[measured] PCl4PF6 (approximate value): melting point = 403 K
[measured] CuFeO2 (β): melting point = 1470 K
[measured] BaTe (cubic): melting point = 1783 K
[measured] NaBr (Fm-3m, NaCl structure): melting point = 1014 K
[measured] Mn3Si (Im-3m, cubic): melting point = 1346 K
[measured] BaSi2O5 (congruent): melting point = 1693 K
[measured] HCN (I): melting point = 259.91 K
[measured] (ZrO)2P2O7 (congruent): melting point = 2343 K
[measured] InTe (layered): melting point = 969 K
[measured] GaS (congruent): melting point = 1235 K
[measured] P5N5Cl10 (cyclic pentamer): melting point = 314.3 K
[measured] As (α): melting point = 1090 K
[measured] Li4SiO4 (orthorhombic, incongruent): melting point = 1525 K
[measured] CO (solid): melting point = 68.315 K
[measured] VOF3: melting point = 573.15 K
[measured] Al23O27N5 (ceramic, ALON, cubic): melting point = 2443 K